- Cd0.9Zn0.1Te (300 K): hole mobility (measured) 120 cm²/(V s)
- InP (p-type, majority carriers, 298 K): hole mobility (measured) 150 cm²/(V s)